{"formula": "CrBr3 (bulk, at 10 K)", "source": "measured", "magnetic order": "ferromagnetic"}
{"formula": "Ga0.94Mn0.06As (F-43m, film, zincblende)", "source": "measured", "magnetic order": "ferromagnetic"}
{"formula": "Co (γ)", "source": "measured", "magnetic order": "ferromagnetic"}
{"formula": "FeRh (ordered, below transition to ferromagnetic phase)", "source": "measured", "magnetic order": "antiferromagnetic"}
{"formula": "ZnFe2O4 (Fd-3m, spinel, normal spinel)", "source": "measured", "magnetic order": "antiferromagnetic"}
{"formula": "CdCr2Se4 (spinel)", "source": "measured", "magnetic order": "ferromagnetic"}
{"formula": "NH4CuCl3 (gapless, zero field)", "source": "measured", "magnetic order": "antiferromagnetic"}
{"formula": "TbCoC2", "source": "measured", "magnetic order": "ferromagnetic"}
{"formula": "Y1.3Eu1.7Al1Fe4O12 (Ia-3d, garnet)", "source": "measured", "magnetic order": "ferrimagnetic"}
{"formula": "Pr0.5Sr0.5MnO3 (A-type, canted spin state below the Neel temperature)", "source": "measured", "magnetic order": "antiferromagnetic"}
{"formula": "Mn3SnC (antiperovskite)", "source": "measured", "magnetic order": "ferrimagnetic"}
{"formula": "Ni46.7Mn31.7Ga21.6 (film, in both austenite and martensite, 220-300 K)", "source": "measured", "magnetic order": "ferromagnetic"}
{"formula": "GdRh2Si2 (in-plane ferromagnetic layers, staggered stacking)", "source": "measured", "magnetic order": "antiferromagnetic"}
{"formula": "GdFe2Si2", "source": "measured", "magnetic order": "antiferromagnetic"}
{"formula": "CeMg (Pm-3m, CsCl type)", "source": "measured", "magnetic order": "antiferromagnetic"}
{"formula": "Cs0.5Rb0.5CoF3 (6H hexagonal perovskite)", "source": "measured", "magnetic order": "ferrimagnetic"}